Experimental results

composition	formation enthalpy (experimental) [kcal/mol]
Th(OH)4 ("soluble" form, 298 K)	-421.5
NH4I	-48.6
BeBr2	-88
Cr2N (hcp, 298 K)	-26.3
NaSn (298 K)	-12
HBO2 (III, 298.15 K)	-188.7
FeTe2 (298 K)	-17.3
Ag2WO4 (298 K)	-221.2
NbCl3 (298 K)	-139
LiOH(H2O) (298 K)	-188.77
VOCl	-149
KCNO (cyanate, 298 K)	-100.06
As2S5 (298 K)	-35
KH (Fm-3m, rock-salt, 298 K)	-13.6
TiB2 (298 K)	-72
CuSO4(H2O) (A, 298 K)	-258.8